Experimental results

composition & method & Grüneisen parameter \\
\hline
KI (Fm-3m, rock salt, 298 K) & experiment & 1.5 \\